According to lab measurements, Lu (P63/mmc, hcp, 298 K) has a density of 9.842 g/cm³.
In the laboratory, BaYb2S4 (Pnma, CaFe2O4 type) shows a density of 5.94 g/cm³.
In the laboratory, NH4POS(NH2)2 (P21, X-ray density) shows a density of 1.522 g/cm³.
According to lab measurements, Mg6Cr2(CO3)(OH)16(H2O)4 (stichtite, natural mineral, South Africa) has a density of 2.22 g/cm³.
According to lab measurements, Sb (hexagonal, printed as specific gravity) has a density of 6.7 g/cm³.
In the laboratory, Nb3Sn (Pm-3n, A15) shows a density of 8.92 g/cm³.
In the laboratory, CrI2 shows a density of 5.2 g/cm³.
According to lab measurements, TlNO3 (P21212, orthorhombic) has a density of 5.56 g/cm³.
According to lab measurements, TiC (cubic, 293 K) has a density of 4.93 g/cm³.
According to lab measurements, Ca2B5O8(OH)2Cl (P1, parahilgardite, calculated from X-ray cell) has a density of 2.72 g/cm³.
In the laboratory, Al23CuFe4 (Cmc21, Al6Mn type, α(FeCu)) shows a density of 3.45 g/cm³.
According to lab measurements, Ag has a density of 10.46 g/cm³.
In the laboratory, CuFeS2 (chalcopyrite, specific gravity of mineral, rounded) shows a density of 4.2 g/cm³.
In the laboratory, PbTe (Fm-3m, altaite, measured, natural mineral) shows a density of 8.19 g/cm³.
According to lab measurements, CaAl2Si2O8 (anorthite, triclinic) has a density of 2.77 g/cm³.
In the laboratory, In (solid, listed as near melting point) shows a density of 7.31 g/cm³.